Values from experiment

## U (polycrystal, high purity, β-treated, 298 K)
Experimental results
heat capacity: 27.8 J/(mol K)

## SiC (CVD material)
Experimental results
heat capacity: 29.2 J/(mol K)

## B (300 K)
Experimental results
heat capacity: 11.03 J/(mol K)

## P4S7 (P21/c, 298 K)
Experimental results
heat capacity: 242.3 J/(mol K)

## Al (moderate temperatures, up to 400 F)
Experimental results
heat capacity: 24.8 J/(mol K)

## RbF (298 K)
Experimental results
heat capacity: 50.5 J/(mol K)

## Bi (approximate value, 294 K)
Experimental results
heat capacity: 26 J/(mol K)

## Mg (mean over temperature range, 291 to 372 K)
Experimental results
heat capacity: 25 J/(mol K)

## FeS2 (pyrite, 301 K)
Experimental results
heat capacity: 61.2 J/(mol K)

## Ru (273 K)
Experimental results
heat capacity: 23.31 J/(mol K)

## Be (293 to 373 K)
Experimental results
heat capacity: 17.9 J/(mol K)

## Ru (P63/mmc, hcp)
Experimental results
heat capacity: 24.29 J/(mol K)

## Mn (from polynomial fit to data, 298.15 K)
Experimental results
heat capacity: 26.252 J/(mol K)

## FeS (mean over 0-100 C, 273 to 373 K)
Experimental results
heat capacity: 49.92 J/(mol K)

## Ir (293 K)
Experimental results
heat capacity: 24.7 J/(mol K)

## MgH2 (298 K)
Experimental results
heat capacity: 35.4 J/(mol K)

## Na2TiO3 (α, 298.15 K)
Experimental results
heat capacity: 131.2 J/(mol K)

## Fe3O4 (magnetite)
Experimental results
heat capacity: 151.78 J/(mol K)

## MgO (Fm-3m, periclase, 300 K)
Experimental results
heat capacity: 37.44 J/(mol K)

## Pt (298 K)
Experimental results
heat capacity: 25.93 J/(mol K)

## SeO3 (298.15 K)
Experimental results
heat capacity: 77.24 J/(mol K)

## Mg (mean over 0 to 100 C, 273 to 373 K)
Experimental results
heat capacity: 25.3 J/(mol K)

## In2O3 (298 K)
Experimental results
heat capacity: 93.78 J/(mol K)

## Na2CO3
Experimental results
heat capacity: 120 J/(mol K)

## ThO2 (ceramic, sintered, 293 K)
Experimental results
heat capacity: 66 J/(mol K)

## ZnS (standard and multispectral grades, 300 K)
Experimental results
heat capacity: 45.8 J/(mol K)

## Er (mean over 0-100 C, 273 to 373 K)
Experimental results
heat capacity: 28.4 J/(mol K)

## Na2O (96.76% pure sample, 298 K)
Experimental results
heat capacity: 72.96 J/(mol K)

## Ag2O (298 K)
Experimental results
heat capacity: 66.79 J/(mol K)

## SrCO3 (strontianite, 298 K)
Experimental results
heat capacity: 81.4 J/(mol K)

## Na (mean over 0-100 C, 273 to 373 K)
Experimental results
heat capacity: 29.9 J/(mol K)

## Sb2O5
Experimental results
heat capacity: 117.7 J/(mol K)